Values from experiment

As measured, K2NH(SO3)2 (C2/c, monoclinic) is found to have a density of 2.5 g/cm³.
SiO2 (quartz, average value, from specific gravity) was studied experimentally, and its density equals 2.6 g/cm³.
As measured, Er2Zr2O7 (ceramic, fluorite, theoretical density) is found to have a density of 7.5 g/cm³.
PuO2 (Fm-3m) was studied experimentally, and its density equals 12 g/cm³.
As measured, YVO4 (I41/amd, zircon, Nd-doped) is found to have a density of 4.2 g/cm³.
Cu2GeSe3 (tetragonal, calculated from X-ray cell) was studied experimentally, and its density equals 5.6 g/cm³.
As measured, Cr(NH3)5Cl3 is found to have a density of 1.7 g/cm³.
As measured, MgCr2O4 (Fd-3m, spinel, calculated X-ray density) is found to have a density of 4.4 g/cm³.